Bandgap
- cadmium pyrotantalate: 3.35 eV
- CuNb3O8: 1.3 eV